Task: give the experimental result for TmRe2 (P63/mmc, MgZn2 type (C14)).
Answer: unit cell a = 5.359 Å, c = 8.761 Å

Q: What unit cell has been measured for Mn0.6Mg0.8Al1.6O4 (Fd-3m, cubic spinel)?
A: a = 8.16 Å.

Q: What unit cell has been measured for CeN (Fm-3m, NaCl type)?
A: a = 5.01 Å.

Task: give the experimental result for AgGaGe4Se10 (orthorhombic).
Answer: unit cell b = 23.769 Å

Q: What unit cell has been measured for KPO3 (monoclinic polyphosphate, P21/a setting)?
A: a = 14.02 Å, b = 4.54 Å, c = 10.28 Å.

Q: What unit cell has been measured for (UO2)(SO4) (β)?
A: a = 6.76 Å, b = 5.711 Å, c = 12.824 Å.

Q: What unit cell has been measured for NdPt2 (Fd-3m, C15 Cu2Mg type)?
A: a = 7.694 Å.

Q: What unit cell has been measured for Tc5Si3 (I4/mcm, W5Si3 type)?
A: a = 9.403 Å, c = 4.849 Å.

Task: give the experimental result for Sm (hcp (nonprimitive), along c).
Answer: unit cell c = 26.207 Å

Task: give the experimental result for KCuF3 (tetragonal perovskite, 78 K).
Answer: unit cell a = 4.121 Å, c = 3.913 Å

Task: give the experimental result for Cu5Zn8 (I-43m, gamma-brass).
Answer: unit cell a = 8.85 Å

Task: give the experimental result for UAl4 (UAl4 type).
Answer: unit cell a = 4.41 Å, b = 6.27 Å, c = 13.71 Å

Q: What unit cell has been measured for Al2Si2O5(OH)4 (kaolinite)?
A: a = 5.15 Å, b = 8.93 Å, c = 7.38 Å.

Task: give the experimental result for Ba7Sn5S15 (hexagonal).
Answer: unit cell a = 25.123 Å, c = 8.412 Å

Task: give the experimental result for V3Al (Pm-3n, film, A15).
Answer: unit cell a = 4.83 Å

Task: give the experimental result for NpF4 (ZrF4 type).
Answer: unit cell a = 12.7 Å, b = 10.64 Å, c = 8.33 Å

Task: give the experimental result for NbO (NaCl type).
Answer: unit cell a = 4.21 Å

Task: give the experimental result for Cs3Ga2F9 (P63/mmc, Cs3Fe2F9 type).
Answer: unit cell a = 6.319 Å, c = 14.762 Å

Task: give the experimental result for YB6 (polycrystal).
Answer: unit cell a = 4.103 Å

Task: give the experimental result for Mg70Gd15Zn15 (P-62m, γ'' ordered hcp, precipitate in Mg alloy).
Answer: unit cell a = 5.6 Å, c = 4.4 Å

Task: give the experimental result for Co1.23Fe1.77O4 (Fd-3m, spinel, Fe-rich phase in partly spinodally decomposed sample, 298 K).
Answer: unit cell a = 8.355 Å

Task: give the experimental result for NaInSe2 (R-3m, CsCl2I type).
Answer: unit cell a = 3.972 Å, c = 20.89 Å

Task: give the experimental result for Zr2PbC (P63/mmc, M2AX (211 MAX phase)).
Answer: unit cell a = 3.38 Å, c = 14.66 Å

Q: What unit cell has been measured for NaMnF4 (monoclinic, 298 K)?
A: a = 5.736 Å, b = 4.892 Å, c = 5.748 Å.